Measured properties

When Fe (carburization, for C, 1073 to 1373 K) is measured, the activation energy of diffusion is 29 kcal/mol.
When SiO2 (amorphous, commercial silica glass, for Na, 523 to 846 K) is measured, the activation energy of diffusion is 26 kcal/mol.
When Ag (for In, 773 to 1173 K) is measured, the activation energy of diffusion is 41 kcal/mol.
Researchers measured Pb (for Au, 463 to 593 K) and found that its activation energy of diffusion is 10 kcal/mol.
When Al (Fm-3m, fcc, for Al, 723 to 923 K) is measured, the activation energy of diffusion is 34 kcal/mol.
Researchers measured U (polycrystal, alpha, for U, 853 to 923 K) and found that its activation energy of diffusion is 40 kcal/mol.
When Cr0.715Fe0.285 (for Fe, 1223 to 1523 K) is measured, the activation energy of diffusion is 74 kcal/mol.
Researchers measured Ag (for H, 611 to 873 K) and found that its activation energy of diffusion is 7.5 kcal/mol.
When ZnO (for Zn, 1183 to 1443 K) is measured, the activation energy of diffusion is 74 kcal/mol.
When U (Im-3m, γ, for Cu, 1053 to 1353 K) is measured, the activation energy of diffusion is 24 kcal/mol.
Researchers measured Al0.5Ni0.5 (polycrystal, for Ni, 1273 to 1623 K) and found that its activation energy of diffusion is 73 kcal/mol.
When Nb (for Fe) is measured, the activation energy of diffusion is 78 kcal/mol.
When Zr (Im-3m, polycrystal, β, first of two Arrhenius terms listed, for Ce, 1153 to 1873 K) is measured, the activation energy of diffusion is 41 kcal/mol.
When Sn (for Cd, in the basal plane, 463 to 498 K) is measured, the activation energy of diffusion is 28 kcal/mol.
When Pt (self-diffusion, high-temperature data, for Pt) is measured, the activation energy of diffusion is 67 kcal/mol.
When Co0.7Ni0.3 (for Co) is measured, the activation energy of diffusion is 60 kcal/mol.